Values from experiment

Cu2MnIn (Fm-3m, L2_1 Heusler) | measured | Curie temperature 500 K
Pd0.985Co0.015 | measured | Curie temperature 85 K
Tm2Fe17N2.7 (P63/mmc, Th2Ni17 type) | measured | Curie temperature 690 K
Zn0.5Ge0.5Fe2O4 (Fd-3m, spinel, prepared at 950 °C in evacuated silica tube, approximate) | measured | Curie temperature 250 K